For Ca3Rh4Sn13, the gap is zero. What is the gap of ThRh3? It has none, as it is a metal.